- Cs (standard sublimation enthalpy to gaseous atoms): cohesive energy (experimental) 78.8 kJ/mol
- RbBr: cohesive energy (experimental) 584 kJ/mol
- Cs (atomization enthalpy at 298 K, not 0 K, 298 K): cohesive energy (experimental) 76.5 kJ/mol
- Fe (standard enthalpy of atomisation, 298 K): cohesive energy (experimental) 416 kJ/mol
- Ca (fcc, atomization enthalpy at 298 K, 298 K): cohesive energy (experimental) 178.2 kJ/mol
- Nd (dhcp, sublimation enthalpy at 298 K, 298 K): cohesive energy (experimental) 327.6 kJ/mol
- Mo (Im-3m, bcc): cohesive energy (experimental) 657.75 kJ/mol
- Ir (heat of sublimation at 25 C, 298 K): cohesive energy (experimental) 690 kJ/mol
- TiO2 (tetragonal, atomization energy at 0 K, 0 K): cohesive energy (experimental) 1905 kJ/mol
- Cd (atomisation enthalpy at 298.15 K, 298 K): cohesive energy (experimental) 112 kJ/mol
- K (standard atomisation enthalpy at 298 K, 298 K): cohesive energy (experimental) 90 kJ/mol
- Mo (Im-3m, A2 (bcc), enthalpy of sublimation at 298 K, 298 K): cohesive energy (experimental) 658.1 kJ/mol
- Os (enthalpy of atomization at 298.15 K, 298.15 K): cohesive energy (experimental) 791 kJ/mol
- Cs (enthalpy of atomisation): cohesive energy (experimental) 76.1 kJ/mol
- Ho (atomization enthalpy at 298 K, 298 K): cohesive energy (experimental) 300.8 kJ/mol
- Kr (fcc, 0 K): cohesive energy (experimental) 11.4 kJ/mol
- Ba (molar heat of atomization): cohesive energy (experimental) 180 kJ/mol
- Fe (Im-3m, bcc): cohesive energy (experimental) 418 kJ/mol
- Re (atomisation enthalpy at 298 K, 298 K): cohesive energy (experimental) 769.9 kJ/mol
- Ru (atomisation enthalpy at 298 K, 298 K): cohesive energy (experimental) 650.6 kJ/mol
- TiO (enthalpy at 298 K, per formula unit, 298.15 K): cohesive energy (experimental) 1238.8 kJ/mol
- Be (atomization enthalpy at 298 K, 298 K): cohesive energy (experimental) 324 kJ/mol
- Ho (atomisation enthalpy): cohesive energy (experimental) 300.8 kJ/mol
- Li2O (atomization energy of the solid, per formula unit): cohesive energy (experimental) 1168 kJ/mol
- Ti (standard enthalpy of atomisation): cohesive energy (experimental) 469 kJ/mol
- Be (hcp, standard enthalpy of atomisation, 298 K): cohesive energy (experimental) 324 kJ/mol
- K (sublimation enthalpy at 25 C, 298 K): cohesive energy (experimental) 90 kJ/mol
- UAs: cohesive energy (experimental) 1046 kJ/mol
- Na (enthalpy of atomisation at 25 C, 298 K): cohesive energy (experimental) 108 kJ/mol
- Ho (sublimation enthalpy at 25 C, 298 K): cohesive energy (experimental) 300.42 kJ/mol
- Na (sublimation energy): cohesive energy (experimental) 108.6 kJ/mol
- Pb (bulk heat of sublimation): cohesive energy (experimental) 195.2 kJ/mol